formula & method & extinction coefficient \\
\hline
TaSi2 (P6222, at 590.4 nm, C40, in the basal plane) & experiment & 2.652 \\
FeSi2 (film, at 400 nm, β, orthorhombic, epitaxial on Si) & experiment & 2.439 \\
Sb (at 630 nm, bulk metal) & experiment & 4.94 \\
Au (at 620 nm) & experiment & 3.16 \\
Al (at 1550 nm) & experiment & 16 \\
Sb (at 400 nm, along c) & experiment & 2.8768 \\
Os (at 488 nm) & experiment & 2.6 \\
MoSi2 (I4/mmm, at 1239.8 nm, C11b, along c) & experiment & 1.634 \\
Al (at 387.4 nm) & experiment & 4.708 \\
NbSi2 (P6222, at 619.9 nm, C40, along c) & experiment & 2.775 \\
CdSe (at 633 nm, in the basal plane) & experiment & 0.275 \\
Au (film, at 650 nm, vacuum-deposited thin film) & experiment & 3.374 \\
Zn (at 1060 nm, 298 K) & experiment & 3.48 \\
CdS (film, at 600 nm) & experiment & 0.12 \\
InP (at 206.6 nm) & experiment & 2.113 \\
Mo (at 200 nm, 298 K) & experiment & 2.5 \\
C (monolayer, graphene, visible) & experiment & 1.3 \\
CsK2Sb (at 405 nm) & experiment & 2.06 \\
InSb (at 207 nm, 300 K) & experiment & 1.91 \\
I2 (at 398.2 nm) & experiment & 1.48 \\
Ag (film, at 250 nm) & experiment & 1.39 \\
Pb (film, at 1500 nm, 78 K) & experiment & 8.35 \\
Al2O3 (at 10600 nm) & experiment & 0.04 \\
GaAs (at 885.6 nm) & experiment & 0.0017 \\
MgF2 (film, at 121.6 nm) & experiment & 0.01 \\
Cu2ZnSnS4 (at 193.7 nm, 300 K) & experiment & 1.544 \\
ZrO2 (film, at 500 nm) & experiment & 0.00016 \\
Ge4Sb2Te7 (film, at 405 nm, crystalline, 298 K) & experiment & 3 \\
CoS2 (Pa-3, at 496 nm, pyrite type) & experiment & 1.8 \\
Co (at 1240 nm, in the basal plane) & experiment & 5.94 \\
Hf (at 488 nm, along c) & experiment & 3.13 \\
Ag (film, at 2000 nm) & experiment & 13.2 \\